By experiment, one obtains for UO2 (1273 K) a thermal conductivity of 3.05 W/(m K).

By experiment, one obtains for Mo (1072 K) a thermal conductivity of 118 W/(m K).

By experiment, one obtains for Nb (2700 K) a thermal conductivity of 102 W/(m K).

Measurements on CaCO3 (R-3c, calcite, 273 K) yield a thermal conductivity of 4.31 W/(m K).

By experiment, one obtains for Cd (polycrystal, 150 K) a thermal conductivity of 101 W/(m K).

Measurements on Al2O3 (ceramic, 293 K) yield a thermal conductivity of 25 W/(m K).

Measurements on MgO (100 K) yield a thermal conductivity of 260 W/(m K).

Measurements on LaMnO3 (300 K) yield a thermal conductivity of 1.9 W/(m K).

Measurements on Cu (600 K) yield a thermal conductivity of 379 W/(m K).

By experiment, one obtains for B4C (ceramic, 10B-enriched (0.25% 11B), 96% dense, 1460 K) a thermal conductivity of 11 W/(m K).

Measurements on Bi (400 K) yield a thermal conductivity of 7.03 W/(m K).

By experiment, one obtains for SiO2 (quartz, along a, 366 K) a thermal conductivity of 5.19 W/(m K).